Values from experiment

As measured, Ti (P63/mmc, powder, hcp, unmilled loose powder) is found to have a unit cell of a = 2.95 Å, c = 4.68 Å. Ti4SiC3 (P63/mmc) was studied experimentally, and its unit cell equals a = 3.07 Å, c = 22.6 Å. In0.2234Sn0.7766 (γ, simple hexagonal) was studied experimentally, and its unit cell equals a = 3.22 Å, c = 3 Å. As measured, Na7Np6F31 (R-3, Na7Zr6F31 type, rhombohedral, hexagonal axes, along c) is found to have a unit cell of c = 9.79 Å. As measured, Ta2N (hexagonal) is found to have a unit cell of a = 3 Å, c = 4.93 Å. CaAl2Si2O8(H2O)4 (powder, gismondine) was studied experimentally, and its unit cell equals a = 10.02 Å, b = 10.64 Å, c = 9.84 Å. SmTaO4 (monoclinic) was studied experimentally, and its unit cell equals a = 5.46 Å. Zr (Im-3m, β, bcc, phase stable above 867 C) was studied experimentally, and its unit cell equals a = 3.62 Å. As measured, CoKP3O9 (benitoite type) is found to have a unit cell of a = 6.64 Å, c = 9.79 Å. As measured, KOH (Fm-3m, rock-salt) is found to have a unit cell of a = 5.78 Å. HoCrO3 (orthorhombic perovskite, Pnma) was studied experimentally, and its unit cell equals a = 5.52 Å, b = 7.54 Å, c = 5.25 Å. TiFeSi (oI36) was studied experimentally, and its unit cell equals a = 7 Å, b = 10.83 Å, c = 6.29 Å. Ge3N4 (Fd-3m, γ, spinel) was studied experimentally, and its unit cell equals a = 8.21 Å. AlLi3P2 (orthorhombically deformed C1 superstructure) was studied experimentally, and its unit cell equals a = 11.47 Å, b = 11.61 Å, c = 11.73 Å. RbHSO4 (paraelectric, monoclinic, 298 K) was studied experimentally, and its unit cell equals a = 14.36 Å, b = 4.62 Å, c = 14.81 Å. As measured, Mg6Al2(OH)16CO3(H2O)4 (hydrotalcite 3R) is found to have a unit cell of a = 3.05 Å, c = 22.81 Å.